compound, source, longitudinal speed of sound [m/s]
"Au (Fm-3m, fcc, 293 K)", measured, 3280
Si (average value), measured, 9050
"C (Fd-3m, diamond)", measured, 18500
MgO (along [100]), measured, 9230
"Zn4Si2O7(OH)2(H2O) (hemimorphite, near a-c plane; along = direction cosines, along [-0.906,0.008,-0.423], 298 K)", measured, 5334
Si, measured, 8430
"PbIn0.135Mg0.1333Nb0.4017Ti0.33O3 (poled along [001]C, gives c11E, along [100])", measured, 3850
"NaCN (Fm-3m, cubic, NaCl type (NaCN I), along [110], 353 K)", measured, 3592
Al, measured, 6500
"PbIn0.135Mg0.1333Nb0.4017Ti0.33O3 (poled along [001]C, gives c33D, along [001])", measured, 4571
"LiNbO3 (quasi-longitudinal wave, about 5 deg from Z axis in Y-Z plane)", measured, 7300
"Au (hard-drawn, 293 K)", measured, 3240